Values from experiment

LiGaO2 (β, orthorhombic) | measured | unit cell a = 5.402 Å, b = 6.372 Å, c = 5.007 Å
CuS (P63/mmc, covellite, 298 K) | measured | unit cell a = 3.792 Å, c = 16.34 Å
Gd4Si3S12 (rhombohedral) | measured | unit cell a = 18.89 Å, c = 7.78 Å
KAlSi3O8 (microcline) | measured | unit cell a = 8.54 Å, b = 12.97 Å, c = 7.22 Å
HoTl3 (Pm-3m, ordered Cu3Au type) | measured | unit cell a = 4.667 Å
Ca(UO2)2V2O8(H2O)4.5 (meta-tyuyamunite, approximately 4.5 H2O) | measured | unit cell a = 10.63 Å, b = 8.36 Å, c = 16.96 Å
NbN0.986 (Fm-3m, polycrystal, delta, B1 (rock-salt)) | measured | unit cell a = 4.363 Å
BaMg2Sb2 (P-3m1, Al2CaSi2 type) | measured | unit cell a = 4.77 Å, c = 8.1 Å